Reported measurements

[measured] Ho0.01Gd0.98Lu0.01 (hexagonal): magnetic order = ferromagnetic
[measured] Mn3Pt (atomically ordered): magnetic order = antiferromagnetic
[measured] EuFe2As2 (I4/mmm, ThCr2Si2 type, Eu2+ moments): magnetic order = antiferromagnetic
[measured] Pr (P63/mmc, α, hcp, sinusoidal structure): magnetic order = antiferromagnetic
[measured] EuTiO2.79H0.21 (film, epitaxial, metallic oxyhydride): magnetic order = ferromagnetic
[measured] Cu2MnIn (Fm-3m, Heusler): magnetic order = ferromagnetic
[measured] CoCl2 (R-3m, CdCl2 type): magnetic order = antiferromagnetic
[measured] CeAl3 (hexagonal): magnetic order = antiferromagnetic
[measured] Co2SnO4 (Fd-3m, spinel, coexists with low-temperature spin-glass behaviour): magnetic order = ferrimagnetic
[measured] MnPS3 (Neel type): magnetic order = antiferromagnetic
[measured] Mn1.11Al0.89 (τ, tetragonal): magnetic order = ferromagnetic
[measured] (Fe0.80Mn0.20)75P16B6Al3 (amorphous): magnetic order = ferromagnetic
[measured] Bi0.90Pb0.10(Fe0.95Nb0.05)O3: magnetic order = antiferromagnetic
[measured] MnCO3 (easy-plane type): magnetic order = antiferromagnetic
[measured] EuCd2As2 (A-type, low temperature): magnetic order = antiferromagnetic
[measured] BaMn2As2 (G-type): magnetic order = antiferromagnetic
[measured] NpAs2 (below 18 K; antiferromagnetic from 18 to 52 K): magnetic order = ferromagnetic
[measured] YFe2: magnetic order = ferromagnetic
[measured] FeO(OH) (Pnma, α (goethite)): magnetic order = antiferromagnetic
[measured] TbRhIn5 (tetragonal): magnetic order = antiferromagnetic
[measured] Fe1.3Sn (P63/mmc, NiAs type (B8)): magnetic order = ferromagnetic
[measured] Ba2NiReO6 (B-site ordered perovskite): magnetic order = ferrimagnetic
[measured] NiO (cubic structure): magnetic order = antiferromagnetic
[measured] KCoF3 (G-type): magnetic order = antiferromagnetic
[measured] FeOOH (goethite (α), imperfect, 300 K): magnetic order = antiferromagnetic
[measured] NdFeMnO5 (Pbam, polycrystal, inferred from magnetization, few secondary phases present): magnetic order = ferrimagnetic
[measured] Sr3Ir2O7 (collinear, moments along c-axis): magnetic order = antiferromagnetic
[measured] Ho (hcp): magnetic order = ferromagnetic
[measured] Mn6N5 (θ, defect rock salt type, tetragonally distorted below Néel temperature): magnetic order = antiferromagnetic
[measured] CoAl0.1Fe1.9O4 (Fd-3m, powder, spinel, 10 K): magnetic order = ferrimagnetic
[measured] NdPdSb (P63/mmc, CaIn2 type): magnetic order = antiferromagnetic
[measured] Sr2IrO4: magnetic order = antiferromagnetic